Values from experiment

[measured] Re (P63/mmc, hcp, standard enthalpy of atomisation): cohesive energy = 777 kJ/mol